Values from experiment

| composition | birefringence, experimental |
|---|---|
| Pb2V2O7 (at 589 nm, chervetite) | 0.279 |
| KAlSi3O8 (orthoclase) | 0.007 |
| Tl2Ni(SeO4)2(H2O)6 (at 589 nm, monoclinic Tutton's salt) | 0.0182 |
| ZrSiO4 (I41/amd, zircon, blue gem zircon) | 0.059 |